Experimental results

compound	linear thermal expansion coefficient (measured) [10⁻⁶/K]
NaF (villiaumite, 298 K)	28.4
Nb2AlC (polycrystal, 211 MAX phase)	8.7
SiO2 (amorphous, mean over range, 273 to 473 K)	0.6
Cd (hexagonal)	29
UN	9.72
ZnSe (F-43m, zincblende, 300 K)	6.84
Ca (273 to 573 K)	22.7
AgInSe2 (I-42d, powder, chalcopyrite, average over axes, 751 K)	-3.71
SiO2 (polycrystal, tridymite, mean over range, devitrified quartz glass with small alkali additions, 373 to 1473 K)	9
W0.75Re0.25 (annealed, 773 K)	4.48
Zr (P63/mmc, hcp, along a, 523 K)	5.69
Mg1.98Zn0.02Al4Si5O18 (hexagonal cordierite (indialite structure), average over axes, (2a+c)/3, 298 to 1083 K)	1.46
Au (373 K)	14.6
Ti (100 K)	4.59
ZrO2 (monoclinic, along a, 300 to 537 K)	8.4
Ti (1000 K)	12.08
InP (298 K)	4.3
Ga (average over axes, 293 K)	19.7
MgFeTaO5 (along b)	9.1
AlN (ceramic, 298 to 473 K)	3.7
Cr2N (approximate, 700 to 811 K)	8.6
ThSiO4 (β, monoclinic, along b, 298 K)	2.9
Al25La50Ni25 (amorphous)	20
KGa11O17 (β-alumina type, along a, 298 to 663 K)	6.4